Reported measurements

Q: What standard entropy has been measured for NiBi (hexagonal, 298 K)?
A: 88.3 J/(mol K).

Task: give the experimental result for B4C (298.15 K).
Answer: standard entropy 27.11 J/(mol K)

Q: What standard entropy has been measured for Te (298 K)?
A: 49.52 J/(mol K).

Q: What standard entropy has been measured for LaI3 (298 K)?
A: 214.22 J/(mol K).